FeTiO3 (ilmenite, natural lunar ilmenite within regolith, for Fe) was studied experimentally, and its quadrupole splitting equals 0.65 mm/s.

As measured, As2Se3 (amorphous, Sn impurity probe, for Sn, 80 K) is found to have a quadrupole splitting of 0.4 mm/s.

FePO4 (P3121, α, paramagnetic, above Néel temperature, for Fe) was studied experimentally, and its quadrupole splitting equals 0.62 mm/s.

FeSiO3 (pyroxene, Fe2+ at M2, synthetic, for Fe, 298 K) was studied experimentally, and its quadrupole splitting equals 1.906 mm/s.

As measured, CoSb (powder, hexagonal, for Sb, 4 K) is found to have a quadrupole splitting of 6.24 mm/s.

Fe2O3 (powder, hematite, magnetically ordered sextet; formed by heating ferrihydrite to 673 K, for Fe) was studied experimentally, and its quadrupole splitting equals 0.2 mm/s.

As measured, Fe3(PO4)2(OH)2 (barbosalite, Fe2+ site, 25% area, natural sample 1, for Fe, 298 K) is found to have a quadrupole splitting of 3.52 mm/s.

FeCoF5(H2O)2 (for Fe, 80 K) was studied experimentally, and its quadrupole splitting equals 0.52 mm/s.

BaFe11MnO19 (hexaferrite, 4f2 site, for Fe, 80 K) was studied experimentally, and its quadrupole splitting equals 0.19 mm/s.

As measured, Fe6(OH)12CO3 (green rust one, GR1(CO3), Fe(II) site D1; interlayer water omitted from formula, for Fe, 78 K) is found to have a quadrupole splitting of 2.93 mm/s.

As measured, SrSn2O(OH)4 (for Sn) is found to have a quadrupole splitting of 1.85 mm/s.

SrFe11O19 (P63/mmc, powder, magnetoplumbite, 12k site, nominal Fe-deficient composition, for Fe, 298 K) was studied experimentally, and its quadrupole splitting equals 0.41 mm/s.